Measured properties

formula & method & defect level above the valence band [eV] \\
\hline
GaAs (acceptor, approximate, for Si) & experiment & 0.035 \\
Ge (acceptor, first level, Au0/Au-, substitutional, for Au, 77 K) & experiment & 0.15 \\
CdS (acceptor, activation energy, P-ion-implanted n-type CdS, residual damage, for P) & experiment & 0.13 \\
GaN (acceptor, vacancy-related, irradiated n-type, for Ga vacancy) & experiment & 0.9 \\
Si (acceptor, approximate, for B) & experiment & 0.045 \\
Cd0.2Zn0.8Se (Cr 2+/1+ level, optical ionization energy from fit to photoionization spectrum, for Cr, 4 K) & experiment & 2.206 \\
Ge (first acceptor level (-/0), activation energy for hole emission, for vacancy-oxygen centre) & experiment & 0.33 \\
Cu2O (cuprite, acceptor, approximate, for Cu vacancy) & experiment & 0.3 \\
Si (acceptor, neutron-irradiated and annealed Si:Ga, for Ga-related radiation defect complex (A1)) & experiment & 0.025 \\
InSb (acceptor, one of two Ag levels, for Ag) & experiment & 0.056 \\
InP (attributed to Cu- ion, seen in Cr-doped samples, for Cu) & experiment & 0.33 \\
Ge (diamond, acceptor, for In) & experiment & 0.0112 \\
GaP (acceptor, for Be) & experiment & 0.057 \\
Ge (acceptor, ionization energy, for Ga) & experiment & 0.0108 \\
SiC (F-43m, 3C, acceptor, for B, 300 K) & experiment & 0.735 \\
Si (interstitial, for Ti) & experiment & 0.27 \\
GaN (acceptor, -/0 transition, Ga site, for Be) & experiment & 0.113 \\
Ge (acceptor, substitutional, -/2- transition, for Cu) & experiment & 0.322 \\
CdSe (acceptor, for Cd deficiency) & experiment & 1 \\
GaN (film, deep acceptor, hole-like trap, thermal activation energy from Arrhenius plot, for C) & experiment & 0.92 \\
Si (deep level of interstitial Fe, for Fe) & experiment & 0.38 \\
Ge (double donor, singly ionised Se+ level, for Se) & experiment & 0.22 \\
GaAs (H0, irradiation-induced, for As vacancy-As interstitial pair) & experiment & 0.06 \\
Si (singly positive charge state of interstitial Al, approximate, for Al interstitial) & experiment & 0.17 \\
Si (stable configuration, electron-irradiated, boron-doped pulled crystal, for interstitial-boron complex, 21 K) & experiment & 0.45 \\
SiC (P63mc, 6H, acceptor, second of two levels, p-type, for Be) & experiment & 0.6 \\
CdSe (donor (0/+), substitutional on cation site, for Cr) & experiment & 0.64 \\
Si (hole trap, p-type, Mo added to melt, for Mo) & experiment & 0.31 \\
GaAs (acceptor, Si on As site, for Si) & experiment & 0.03 \\
GaP (acceptor (-/0), substitutional on cation site, for Cr) & experiment & 1.12 \\
Si (acceptor, suggested gold-defect complex, for Au complex with other defects) & experiment & 0.033 \\
C (Fd-3m, diamond, acceptor, synthetic diamond, acceptor density 2e16 cm-3, for B, 300 to 1000 K) & experiment & 0.37 \\